Experimental results

formula & method & monoclinic angle β [°] \\
\hline
Cu6Ag2Pb25Bi26S68 (neyite, alternative cell with c 4160 pm) & experiment & 96.8 \\
LiAlCl4 & experiment & 93.32 \\
Cu2ZrF8(H2O)12 (monoclinic) & experiment & 121.8 \\
PrB8O11(OH)5 & experiment & 90.065 \\
Li14(Ge0.5P0.5O4)4 (powder, γII-Li3PO4 type) & experiment & 90.14 \\
Li4CdSn2S7 (monoclinic) & experiment & 93.904 \\
Ca0.75Sr0.25C2O4(H2O) (powder, whewellite) & experiment & 109.39 \\
Mn2P2O7(H2O)2 & experiment & 95.2 \\